Experimental results

According to lab measurements, Eu (saturation value, Eu metal, Eu-151, for Eu) has a hyperfine field of 265 kOe.
In the laboratory, NiBr2 (for Ni, 4.2 K) shows a hyperfine field of 75 kOe.
According to lab measurements, CeRhIn5 (In(1) site, zero applied field, antiferromagnetically ordered state, for In) has a hyperfine field of 1.59 kOe.
According to lab measurements, Cr0.5Fe1.5O3 (R-3c, corundum, for Fe, 77 K) has a hyperfine field of 528 kOe.
According to lab measurements, Eu3Fe5O12 (garnet, one of two Eu sites; temperature given as (0) K, for Eu, 0 K) has a hyperfine field of 570 kOe.
According to lab measurements, Pr2Fe17 (6c site, for Fe, 85 K) has a hyperfine field of 343 kOe.
According to lab measurements, Fe2O3 (powder, haematite, minority phase in mixture, for Fe, 295 K) has a hyperfine field of 511 kOe.
According to lab measurements, Mn3Sn (P63/mmc, D0_19, for Sn, 0 K) has a hyperfine field of 45 kOe.
In the laboratory, Rh2CoSn (Sn site, for Sn, 293 K) shows a hyperfine field of 42.4 kOe.
In the laboratory, Yb6Fe23 (Fm-3m, Th6Mn23 type, f1 site, for Fe, 4.2 K) shows a hyperfine field of 313 kOe.
In the laboratory, Fe2O3 (alpha, at Sn impurity nuclei, for Sn, 300 K) shows a hyperfine field of 126 kOe.
According to lab measurements, Sr0.85La0.15FeO2.575 (brownmillerite-type, octahedral site, for Fe, 298 K) has a hyperfine field of 515 kOe.
According to lab measurements, Th2Fe17N2.6 (18f site average, for Fe, 85 K) has a hyperfine field of 327 kOe.
In the laboratory, CoAl0.1Fe1.9O4 (Fd-3m, spinel, octahedral B site, for Fe, 4.2 K) shows a hyperfine field of 546 kOe.
In the laboratory, Cd0.2Fe2.8O4 (Fd-3m, polycrystal, spinel, B (octahedral) site, for Fe, 298 K) shows a hyperfine field of 430 kOe.
According to lab measurements, MnTe2 (for Te, 77.3 K) has a hyperfine field of 55 kOe.
According to lab measurements, LaFeO3 (at dilute 119Sn dopant on Fe site with six Fe neighbours, Sn-doped sample, for Sn) has a hyperfine field of 252 kOe.
According to lab measurements, FeTi2O5 (for Fe, 4.2 K) has a hyperfine field of 190 kOe.
According to lab measurements, Pd1.75MnSb (low-field pattern of two-pattern fit, area fraction 0.42, for Sb, 100 K) has a hyperfine field of 367 kOe.
According to lab measurements, Co2TiGa (Co site, low temperature, for Co) has a hyperfine field of 12.2 kOe.
According to lab measurements, FeOOH (δ, lower of two site fields, probably tetrahedral and octahedral, for Fe, 80 K) has a hyperfine field of 505 kOe.
According to lab measurements, FeB (saturation (low-temperature) value, for Fe) has a hyperfine field of 131 kOe.
According to lab measurements, FeOOH (lepidocrocite, for Fe, 4.2 K) has a hyperfine field of 460 kOe.
According to lab measurements, Fe0.99Ir0.01 (dilute Ir impurity in iron, for Ir) has a hyperfine field of 1495 kOe.